Measured properties

| compound | work function [eV], experimental |
|---|---|
| Mo | 4.6 |
| YB6 | 2.2 |